Laboratory data

Al2O3 (R-3c, corundum (α), given as specific gravity) by measurement -> density 3.99 g/cm³
Fe3Al2(SiO4)3 (Ia-3d, almandine, natural mineral sample) by measurement -> density 4.29 g/cm³
FeO(OH) (goethite) by measurement -> density 4.37 g/cm³
W2C (hexagonal, theoretical (fully dense)) by measurement -> density 17.2 g/cm³
K3Co(CN)6 (monoclinic crystals) by measurement -> density 1.906 g/cm³
Li2NbS4 (Fm-3m, powder, rock salt, mechanochemically prepared, may contain amorphous phase) by measurement -> density 3.12 g/cm³
HgTlS2 (theoretical density from lattice parameters) by measurement -> density 6.34 g/cm³
FeCr2S4 (Fd-3m, spinel) by measurement -> density 3.83 g/cm³
Tl (given as specific gravity) by measurement -> density 11.85 g/cm³
Mg2CO3(OH)2(H2O)3 (C2, artinite, calculated from X-ray cell) by measurement -> density 2.047 g/cm³
(Co(NH3)5(H2O))2(SO4)3(H2O)2 (tetragonal, 293 K) by measurement -> density 1.854 g/cm³
Si (bulk) by measurement -> density 2.3 g/cm³
Li0.5Fe2.5O4 by measurement -> density 4.75 g/cm³
Cr3C2 (orthorhombic) by measurement -> density 6.6 g/cm³
Al2(OH)6(H2O) (scarbroite, monoclinic) by measurement -> density 2.21 g/cm³
Al2Si2O5(OH)4 (Cc, nacrite, calculated from X-ray cell) by measurement -> density 2.582 g/cm³